Values from experiment

Experiment gives Ga2O3 (C2/m, film, 1.8e+17 carriers per cm³, β, donor, Ga site, lowered by heavy doping, for Si) a defect level below the conduction band of 31 meV.
Experiment gives GaAs (shallow donor, 1S-2P energy plus calculated 2P binding, for Se) a defect level below the conduction band of 5.8 meV.
Experiments find that GaAs (donor, Ga site, for Si) has a defect level below the conduction band of 5.9 meV.
Experiment gives Si (donor, neutral, substitutional, 1s(A1) ground state, for Bi, 10 K) a defect level below the conduction band of 71 meV.
Experiments find that GaP (donor, V site, for O) has a defect level below the conduction band of 897 meV.
Experiment gives InSb (shallow donor, for Te) a defect level below the conduction band of 0.6 meV.
Experiment gives SiC (P63mc, 6H, donor, hexagonal site, for N) a defect level below the conduction band of 80 meV.
Experiment gives Si (donor, optical ionisation energy, for P) a defect level below the conduction band of 46 meV.
Experiment gives SiC (4H, donor, hexagonal site, for N, 300 K) a defect level below the conduction band of 42 meV.
Experiment gives Si (substitutional donor, +/0, for As) a defect level below the conduction band of 54 meV.
Experiments find that SiC (P63mc, 6H, donor, cubic sites, two sites unresolved, for N) has a defect level below the conduction band of 125 meV.
Experiment gives Si (donor, 1s(T2) excited state, for Sb) a defect level below the conduction band of 33 meV.
Experiment gives GaP (donor, P site, optical ionisation energy, for Te) a defect level below the conduction band of 96 meV.
Experiments find that Si (gold level near midgap, for Au) has a defect level below the conduction band of 547 meV.
Experiments find that Si (donor, excited state 2p±, for As) has a defect level below the conduction band of 6.3 meV.
Experiment gives GaP (electron trap, nearest-neighbour associate, derived from exciton localisation energy, for Mg(Ga)-O(P) associate) a defect level below the conduction band of 143 meV.
Experiment gives Si (E centre, for phosphorus-vacancy pair) a defect level below the conduction band of 456 meV.
Experiment gives SiC (4H, donor, hexagonal site, for P) a defect level below the conduction band of 60 meV.
Experiment gives CuInSe2 (chalcopyrite, donor, for Se vacancy) a defect level below the conduction band of 60 meV.
Experiment gives GaAs (charge transition -/0, n-type, isolated or complexed vacancy, for As vacancy) a defect level below the conduction band of 30 meV.
Experiments find that Ge (substitutional double donor, neutral state D0 (0/+), for Te) has a defect level below the conduction band of 93 meV.
Experiments find that Ge (double donor, singly ionised state D+ (+/++), substitutional, for Te) has a defect level below the conduction band of 330 meV.
Experiment gives Si (for Na) a defect level below the conduction band of 32 meV.
Experiments find that SiC (cubic, donor, B-doped sample, for N) has a defect level below the conduction band of 55 meV.
Experiment gives SiC (6H, donor, cubic site, for N, 300 K) a defect level below the conduction band of 141 meV.
Experiments find that Al0.22Ga0.78As (film, apparent thermal emission activation energy, undoped MOVPE layer, for EL2) has a defect level below the conduction band of 820 meV.
Experiment gives Si (donor, 1s(T2) excited state, for As) a defect level below the conduction band of 32 meV.
Experiment gives ZnSe (zincblende, donor, Zn site, 1s ground state, for Al) a defect level below the conduction band of 26 meV.
Experiments find that Si (singly ionized donor, tentative assignment, for Se pair) has a defect level below the conduction band of 388 meV.
Experiment gives GaP (donor, for Sn) a defect level below the conduction band of 66 meV.
Experiment gives SiC (6H, donor, hexagonal (h) site, for N) a defect level below the conduction band of 80 meV.
Experiment gives SiC (P63mc, 4H, donor, cubic site, for N) a defect level below the conduction band of 100 meV.